{"formula": "TiO2 (film, 2p, oxide layer on heat-treated Ti film on BN, for Ti)", "source": "experimental", "core-level binding energy [eV]": 458.9}
{"formula": "AgIO4 (powder, 3d5/2, for Ag)", "source": "experimental", "core-level binding energy [eV]": 367.6}
{"formula": "Li2CO3 (O 1s, broad peak mainly Li2CO3, in surface layer on cycled TiSnSb electrode, C 1s at 285.0 eV, for O)", "source": "experimental", "core-level binding energy [eV]": 531.9}
{"formula": "CuO (O 1s, energy scale shifted to match other CuO determinations, for O)", "source": "experimental", "core-level binding energy [eV]": 529.7}
{"formula": "UGa2 (4f5/2, relative to Fermi level, for U)", "source": "experimental", "core-level binding energy [eV]": 388.4}
{"formula": "PbO2 (film, 4f5/2, Pb4+ component, electrodeposited non-stoichiometric coating, for Pb)", "source": "experimental", "core-level binding energy [eV]": 141.79}
{"formula": "Nd(OH)3 (film, O 1s, component in oxidised MgNd alloy surface layer, for O)", "source": "experimental", "core-level binding energy [eV]": 532}
{"formula": "CuCo2S4 (carrollite, 2p3/2, untreated surface, for S)", "source": "experimental", "core-level binding energy [eV]": 161.4}
{"formula": "Cs11O3Rb7 (4d5/2, for Cs)", "source": "experimental", "core-level binding energy [eV]": 77.4}
{"formula": "TiB2 (film, hexagonal, 1s, B-Ti bond, film containing 4.26 at.% Ni, C 1s at 284.8 eV, for B, 298 K)", "source": "experimental", "core-level binding energy [eV]": 187.85}
{"formula": "Pb (4s1/2, for Pb)", "source": "experimental", "core-level binding energy [eV]": 894}
{"formula": "InF3 (3d5/2, for In)", "source": "experimental", "core-level binding energy [eV]": 446.7}